MnSiO3 (rhodonite, specific gravity, natural gem material) | experimental | density 3.6 g/cm³
BaCO3 (witherite) | experimental | density 4.31 g/cm³
Ca3Fe2Si3O12 (Ia-3d, andradite, X-ray density from cell) | experimental | density 3.849 g/cm³
Sc (hexagonal, 298 K) | experimental | density 2.99 g/cm³
AgDyTe2 (trigonal, CuScS2 type) | experimental | density 7.72 g/cm³
PtCo (equiatomic permanent-magnet alloy) | experimental | density 15.5 g/cm³
BaS4(H2O) (orthorhombic, 298 K) | experimental | density 2.988 g/cm³
Ca5H2(AsO4)4(H2O)5 (vladimirite) | experimental | density 3.14 g/cm³